| composition | magnetic order, lab-measured |
|---|---|
| GdAl2 (Laves) | ferromagnetic |
| TlCrS2 (powder) | ferromagnetic |
| CeSb0.51Te0.47 (Fm-3m, rocksalt) | antiferromagnetic |
| UN (Fm-3m, NaCl type, type I) | antiferromagnetic |
| FeBO3 (R-3c, calcite type, canted, weak ferromagnet) | antiferromagnetic |
| MnN (tetragonally distorted NaCl-type) | antiferromagnetic |
| MnAlGe | ferromagnetic |
| La2CuO4 (Cmce, stoichiometric, noncollinear) | antiferromagnetic |
| UCd11 (Pm-3m, BaHg11 type) | antiferromagnetic |
| MnTa2O6 (columbite) | antiferromagnetic |
| RbMnFe(CN)6 (LT phase) | ferromagnetic |
| GdB6 | antiferromagnetic |
| HoFeO3 (orthorhombic, canted) | antiferromagnetic |
| TbFe3(BO3)4 (huntite type) | antiferromagnetic |
| NpP (NaCl type, 3+3- structure) | antiferromagnetic |
| CuCl2 (metamagnetic, in weak fields) | antiferromagnetic |
| UPt3 (small moment; coexists with superconductivity) | antiferromagnetic |
| KFe1.5Se2 (122 structure, rhombic Fe-vacancy order, stripe order) | antiferromagnetic |
| Pb3Mn2WO9 (perovskite) | antiferromagnetic |
| GdRh4B4 (P42/nmc, CeCo4B4 type) | ferromagnetic |
| ErMnO3 (P63cm, hexagonal, noncollinear) | antiferromagnetic |
| La1.67Sr0.33NiO4 | antiferromagnetic |
| UIr2Ge2 (LT, primitive orthorhombic) | antiferromagnetic |
| Cr0.5Ag0.5PS3 | antiferromagnetic |
| Y3Fe5O12 (garnet) | ferrimagnetic |
| HgCr2Se4 (Fd-3m, spinel) | ferromagnetic |
| Mn3O4 (tetragonal spinel, complex spin configuration) | ferrimagnetic |
| CsCoF3 (9R) | antiferromagnetic |
| MnO (at low temperatures) | antiferromagnetic |
| Bi2CuMnO6 (double perovskite) | ferrimagnetic |
| CrSBr (A-type, layered) | antiferromagnetic |
| Rh2FeSb | ferromagnetic |